Reported measurements

In the laboratory, RuO2 (P42/mnm, rutile type, to CaF2 type) shows a transition pressure of 18 GPa.
In the laboratory, CaCO3 (CaCO3-III, to CaCO3-VI, on compression, 298 K) shows a transition pressure of 15.5 GPa.
In the laboratory, ZrSiO4 (I41/amd, zircon, to scheelite structure, approximate, with laser heating) shows a transition pressure of 12 GPa.
According to lab measurements, O2 (C2/m, α (monoclinic C2/m), to δ phase, low temperature, approximate) has a transition pressure of 3 GPa.
In the laboratory, Am (P63/mmc, hP4-La (dhcp), to cF4-Cu type (fcc), 298 K) shows a transition pressure of 6.1 GPa.
In the laboratory, Cs (Fm-3m, Cs II (fcc), to Cs III (fcc)) shows a transition pressure of 4.22 GPa.
According to lab measurements, SrO (Fm-3m, B1, to B2 (CsCl type)) has a transition pressure of 36 GPa.
According to lab measurements, O (δ, to ε phase) has a transition pressure of 8 GPa.
In the laboratory, YbPd2Si2 (I4/mmm, ThCr2Si2 type, approximate, on pressurization; presumed valence transition, high-pressure structure not determined, 298 K) shows a transition pressure of 6 GPa.
According to lab measurements, BiFeO3 (R3c, to first orthorhombic phase) has a transition pressure of 4 GPa.
In the laboratory, InP (F-43m, cF8, F-43m, to InP II (cF8, Fm-3m)) shows a transition pressure of 10.8 GPa.
In the laboratory, Cd0.2Hg0.8Te (HgS type (B9), to B1 (NaCl type), 298 K) shows a transition pressure of 6.8 GPa.